Measured properties

Task: give the experimental result for Xe (Fm-3m, fcc, 0 K).
Answer: density 3.781 g/cm³

Q: What density has been measured for I2 (298 K)?
A: 4.9 g/cm³.

Task: give the experimental result for NH4NO3 (solid, specific gravity 60/60 F, 289 K).
Answer: density 1.725 g/cm³

Q: What density has been measured for AcH2 (Fm-3m, CaF2 type, hydrogen content uncertain, AcH2+x)?
A: 8.35 g/cm³.

Q: What density has been measured for HBr(H2O) (R3m, X-ray density, 91 K)?
A: 2.497 g/cm³.

Task: give the experimental result for Mg28Ge10O48 (Pbam, directly measured density).
Answer: density 3.98 g/cm³

Q: What density has been measured for Cu2O (cuprite, approximate value)?
A: 6 g/cm³.

Task: give the experimental result for CaFe3(OH)(SiO4)2 (ilvaite, natural mineral).
Answer: density 4.1 g/cm³

Task: give the experimental result for Nd (hexagonal, 293 K).
Answer: density 7 g/cm³

Task: give the experimental result for MgSiO3 (enstatite, given as specific gravity, 298 K).
Answer: density 3.209 g/cm³

Q: What density has been measured for Pb0.95Mn0.05Te (Fm-3m, NaCl type)?
A: 8.16 g/cm³.

Q: What density has been measured for Tl2Mn2(SO4)3 (P213, langbeinite)?
A: 5.006 g/cm³.

Q: What density has been measured for PbZnSiO4 (Pnma, larsenite, measured specific gravity)?
A: 5.9 g/cm³.

Task: give the experimental result for KFe2(PO4)2(OH)(H2O)2 (P21/c, leucophosphite, measured specific gravity).
Answer: density 2.948 g/cm³

Q: What density has been measured for TlCN (CsCl type)?
A: 5.96 g/cm³.

Q: What density has been measured for MgAl2O4 (Fd-3m, spinel)?
A: 3.577 g/cm³.

Task: give the experimental result for ThO2 (Fm-3m, fluorite, approximate theoretical density).
Answer: density 10 g/cm³

Task: give the experimental result for WS2 (hexagonal, 298 K).
Answer: density 7.5 g/cm³

Task: give the experimental result for MgSO4(H2O)7 (epsomite).
Answer: density 1.7 g/cm³

Task: give the experimental result for Pb4FeSb6S14 (P21/c, jamesonite, directly measured).
Answer: density 5.63 g/cm³

Q: What density has been measured for Cs2Pd(CN)4(H2O) (hexagonal)?
A: 3.115 g/cm³.

Task: give the experimental result for Cu (wire, 293 K).
Answer: density 8.89 g/cm³

Task: give the experimental result for Am (ABAC hexagonal, 298 K).
Answer: density 13.6 g/cm³

Task: give the experimental result for C (P63/mmc, graphite, pseudo-crystal pyrolytic graphite).
Answer: density 2.2 g/cm³